Values from experiment

[lab-measured] Fe (δ, bcc, 1665 K): unit cell = a = 2.93 Å
[lab-measured] YBa2Cu3O7 (ceramic, orthorhombic): unit cell = a = 3.839 Å, b = 3.889 Å, c = 11.694 Å
[lab-measured] Y2Fe17 (P63/mmc, Th2Ni17 type): unit cell = a = 8.463 Å, c = 8.282 Å
[lab-measured] FeTi (Pm-3m, CsCl type, about 50 at% Fe): unit cell = a = 2.978 Å
[lab-measured] CaHPO4 (monetite): unit cell = a = 6.9 Å, b = 7 Å, c = 6.65 Å
[lab-measured] ErPd2Ge (YPd2Si type): unit cell = a = 7.296 Å, b = 7.038 Å, c = 5.551 Å
[lab-measured] Ag (Fm-3m, powder, fcc, in as-prepared multiphase oxide composite powder): unit cell = a = 4.089 Å
[lab-measured] Li2Se (Fm-3m, anti-fluorite, 298 K): unit cell = a = 6.001 Å
[lab-measured] CoZr3 (PuBr3 (BRe3) type): unit cell = a = 3.27 Å, b = 10.84 Å, c = 8.95 Å
[lab-measured] Mg2(PO4)(OH)(H2O)3 (kovdorskite, P21/a setting): unit cell = a = 10.35 Å, b = 12.9 Å, c = 4.73 Å
[lab-measured] PuAl4 (UAl4 type): unit cell = b = 6.29 Å
[lab-measured] ZnGeP2: unit cell = a = 5.465 Å